Reported measurements

composition	formation enthalpy (experimental) [kJ/mol]
Ag2S2O6(H2O)2	-1604.5